| formula | effective paramagnetic moment [μB], experimental |
|---|---|
| RbNiCl3 (P63/mmc, for Ni, 293 K) | 3.34 |
| Pd0.995Gd0.005 (for Gd) | 6.5 |